Laboratory data

Experiment gives K0.45Sr0.55Nb1.55O4.65 (composition is that of the melt) a ferroelectric Curie temperature of 156 °C.